According to lab measurements, Au ((110) face, at 12398 nm, electropolished) has an extinction coefficient of 83.

In the laboratory, W (at 622 nm, bulk sample) shows an extinction coefficient of 2.6.

According to lab measurements, Au (at 1000 nm) has an extinction coefficient of 6.

In the laboratory, Zn (at 265 nm, in the basal plane) shows an extinction coefficient of 1.8.

According to lab measurements, VSi2 (P6222, at 12398 nm, C40, along c) has an extinction coefficient of 17.

In the laboratory, Si (at 365 nm) shows an extinction coefficient of 2.6.

In the laboratory, W (at 775 nm) shows an extinction coefficient of 2.8.

According to lab measurements, Ti (at 580 nm) has an extinction coefficient of 3.4.

In the laboratory, PbTe (at 413.3 nm) shows an extinction coefficient of 2.2.

In the laboratory, As2Se3 (at 20000 nm, along a) shows an extinction coefficient of 0.0017.

According to lab measurements, Ag (at 600 nm, bulk sample, 298 K) has an extinction coefficient of 4.1.

According to lab measurements, Fe3O4 (at 550 nm) has an extinction coefficient of 0.58.